## Tl (298 K)
Experimental results
standard entropy: 15.4 cal/(mol K)